Task: give the experimental result for Rh ((100) face, fcc, initial heat, low coverage, for CO).
Answer: heat of adsorption 29 kcal/mol

Q: What heat of adsorption has been measured for Pt (catalyst, initial differential heat, for SO2, 273 to 293 K)?
A: 37 kcal/mol.

Q: What heat of adsorption has been measured for Ag ((111) face, binding energy of adsorbate to surface, for O)?
A: 80 kcal/mol.

Q: What heat of adsorption has been measured for Pd ((100) face, initial, low coverage, for CO)?
A: 36.5 kcal/mol.

Q: What heat of adsorption has been measured for Mn (film, initial heat, approximate, film thought to be clean, for CO)?
A: 80 kcal/mol.

Q: What heat of adsorption has been measured for C (powder, graphite, graphitized carbon black (Sterling MT), low coverage, for benzene, 370 K)?
A: 9.8 kcal/mol.

Q: What heat of adsorption has been measured for Ni ((111) face, initial heat, low coverage, for H2)?
A: 23 kcal/mol.

Task: give the experimental result for W (polycrystal, desorption activation energy per O atom, low coverage, for O).
Answer: heat of adsorption 150 kcal/mol

Task: give the experimental result for Mo (atomically clean surface, for H).
Answer: heat of adsorption 65 kcal/mol

Q: What heat of adsorption has been measured for ZnO (van der Waals adsorption, for H2, 90 to 195 K)?
A: 1.1 kcal/mol.

Task: give the experimental result for C (powder, graphite, isosteric heat, zero-coverage limit, graphitized carbon black, for CD4, 260.6 K).
Answer: heat of adsorption 3.005 kcal/mol

Task: give the experimental result for C (graphite, graphitized carbon black, initial differential heat, approximate, for n-valerianic acid).
Answer: heat of adsorption 12.3 kcal/mol

Task: give the experimental result for Ni (gas phase, for C2H4).
Answer: heat of adsorption 58 kcal/mol

Q: What heat of adsorption has been measured for C (powder, graphite, graphitized carbon black Sterling MTG, isosteric, zero coverage, for C5H12)?
A: 8.84 kcal/mol.

Task: give the experimental result for Pt (catalyst, constant with coverage, probably non-selective adsorption, for O2, 273 to 293 K).
Answer: heat of adsorption 60 kcal/mol

Task: give the experimental result for W ((211) face, for H2).
Answer: heat of adsorption 38 kcal/mol

Task: give the experimental result for Pt ((111) face, M-H bond energy, relative to free H atoms, derived from H2 desorption energy, for H).
Answer: heat of adsorption 59 kcal/mol

Q: What heat of adsorption has been measured for W (for N2)?
A: 106 kcal/mol.

Task: give the experimental result for Cu (powder, initial heat, powder by hydrazine reduction, for O2).
Answer: heat of adsorption 110 kcal/mol

Q: What heat of adsorption has been measured for C (powder, graphite, isosteric, zero-coverage limit, graphitized carbon black, for CHCl3, 372 to 463 K)?
A: 8 kcal/mol.

Task: give the experimental result for Cu2O (chemisorption, low coverage, surface pre-oxidized in oxygen, for CO, 298 K).
Answer: heat of adsorption 27 kcal/mol

Task: give the experimental result for Nb (film, initial heat, low coverage, evaporated film, for O2).
Answer: heat of adsorption 208 kcal/mol

Q: What heat of adsorption has been measured for Cr2O3 (initial heat, physisorption, for Ar, 90 K)?
A: 4.2 kcal/mol.

Task: give the experimental result for Pt (stepped surface 6(111)x(111), low coverage, dissociative adsorption, for H2).
Answer: heat of adsorption 12 kcal/mol